In the laboratory, NaAlAsO4F (at 589 nm, least principal value) shows a refractive index of 1.634.
In the laboratory, CaAl2SiO6 (at 589 nm, clinopyroxene, least principal value) shows a refractive index of 1.71.
In the laboratory, ZnSe (at 4000 nm) shows a refractive index of 2.435.
According to lab measurements, SrTe (at 589 nm) has a refractive index of 2.41.
According to lab measurements, BaCa(CO3)2 (at 589 nm, paralstonite, in the basal plane) has a refractive index of 1.672.
In the laboratory, CaSiO3 (at 589 nm, pseudowollastonite, least principal value) shows a refractive index of 1.61.
In the laboratory, As2O3 (at 589 nm, 3-coordinate polymorph) shows a refractive index of 1.755.
According to lab measurements, C (Fd-3m, at 589.29 nm, diamond, natural diamond) has a refractive index of 2.4173.
According to lab measurements, AsI3 (D0_5 type, in the basal plane) has a refractive index of 2.59.
In the laboratory, MgF2 (at 500 nm, along c) shows a refractive index of 1.395.
In the laboratory, GaAs (at 300000 nm) shows a refractive index of 3.6.
In the laboratory, ZnCe(NO3)6(H2O)8 (at 589 nm, greatest principal value) shows a refractive index of 1.603.